Measured properties

composition	density (experimental) [g/cm³]
ZnAl2Se4 (I-4)	4.3
SrSr0.5Ta0.5O2.75 (perovskite, X-ray density)	6.087
Pb3(SeO4)(TeO3)2 (monoclinic, calculated from X-ray cell)	6.775
TiAl (face-centred tetragonal)	3.91
NaAlSi2O6 (jadeite, approximate value)	3.32
NaFe3Al6(OH)4(BO3)3Si6O18 (schorl (tourmaline))	3.297
MnCO3 (rhodochrosite, specific gravity of pure compound)	3.7
NaCl (Fm-3m, halite)	2.13
SrCO3 (Pnma, strontianite, 299 K)	3.785
Cu2ZnSiTe4 (I-42m, stannite, 300 K)	5.77
BaCO3 (γ (orthorhombic))	4.28
CeFCO3 (bastnaesite)	5